As measured, KBr (Fm-3m, NaCl structure, from Debye-Waller factors, diffraction, 298 K) is found to have a Debye temperature of 155 K.
As measured, CsI (Pm-3m) is found to have a Debye temperature of 124 K.
As measured, F2 (solid, valid for 0 to 15 K, calorimetric) is found to have a Debye temperature of 78 K.
As measured, V (Im-3m, bcc, calorimetric, 298 K) is found to have a Debye temperature of 390 K.
As measured, NaCl (entropy Debye temperature, from standard entropy at 298.15 K, calorimetric, 298.15 K) is found to have a Debye temperature of 272 K.
As measured, CuGaTe2 (low-temperature limit, T to 0 K) is found to have a Debye temperature of 226 K.
Gd (hexagonal) was studied experimentally, and its Debye temperature equals 152 K.
C (diamond, natural diamond, extrapolated to 0 K, calorimetric) was studied experimentally, and its Debye temperature equals 2220 K.
As measured, MgO (high-temperature limit, calorimetric) is found to have a Debye temperature of 779 K.
As measured, LiNbO3 (R3c, niobium-rich crystal, diffraction) is found to have a Debye temperature of 503 K.
As measured, Na is found to have a Debye temperature of 150 K.
AuIn2 (from 197Au recoil-free fraction) was studied experimentally, and its Debye temperature equals 152 K.
Fe (calorimetric, 298 K) was studied experimentally, and its Debye temperature equals 460 K.
As measured, NbC (Fm-3m, NaCl type, calorimetric) is found to have a Debye temperature of 761 K.
GaAs (F-43m, zincblende, elastic, 0 K) was studied experimentally, and its Debye temperature equals 345 K.
VC0.5 (orthorhombic, calorimetric) was studied experimentally, and its Debye temperature equals 490 K.
As measured, Ba8Zn7.62Ge38.38 (resistivity) is found to have a Debye temperature of 250 K.
As measured, KCl (from specific heat between half and 1.5 times theta, calorimetric) is found to have a Debye temperature of 230 K.
As measured, Cd (hcp) is found to have a Debye temperature of 209 K.
As measured, Cu2SnS3 is found to have a Debye temperature of 214 K.
As measured, C (graphite, from low-temperature T^3 term, calorimetric) is found to have a Debye temperature of 421 K.
As measured, Fe (bcc) is found to have a Debye temperature of 420 K.
As measured, Zn is found to have a Debye temperature of 320 K.
I2 (from heat capacity near T = half theta, calorimetric) was studied experimentally, and its Debye temperature equals 105 K.